compound, source, refractive index
"PbF2 (Fm-3m, at 700 nm, fluorite)", measured, 1.755
"CsI (at 560 nm, Tl-doped)", measured, 1.79
"LiNbO3 (at 576 nm, in the basal plane)", measured, 2.3037
"BaB2O4 (R3c, at 404.7 nm, β, in the basal plane)", measured, 1.695
"MgO (polycrystal, at 587.6 nm, hot-pressed, Irtran 5)", measured, 1.737
"SrLaOH(CO3)2(H2O) (at 589 nm, least principal value)", measured, 1.64
"LiTaO3 (at 632.8 nm, 3m, congruent Li/Ta=0.946, in the basal plane)", measured, 2.176
"Ca5(PO4)3F (at 589 nm, apatite, natural crystal from Minot, decolourised by heating to 320 C, in the basal plane)", measured, 1.6335
"MgAlBO4 (at 589 nm, sinhalite, golden-brown natural gem, lowest values found, greatest principal value)", measured, 1.705
"TiO2 (film, at 640 nm, 140 nm thick, substrate at room temperature)", measured, 2.21
"SiO2 (amorphous, at 589 nm, lechatelierite, isotropic)", measured, 1.46
PbTe (high-frequency optical limit), measured, 5.63
"Ca5(SiO4)2SO4 (Pnma, ternesite, natural mineral, least principal value)", measured, 1.63
"SiO2 (at 589 nm, dodecasil 1H, mean index, guest-free microporous framework)", measured, 1.386
"Al(OH)3 (at 589 nm, nordstrandite, middle principal value)", measured, 1.58
"Fe2Si2O6 (at 589 nm, clinoferrosilite, least principal value)", measured, 1.762